Experiment gives PbSe (Fm-3m, NaCl type, 77 K) a hole mobility of 3 m²/(V s).

Experiments find that Sb2Te3 (p-type, in the basal plane) has a hole mobility of 0.0168 m²/(V s).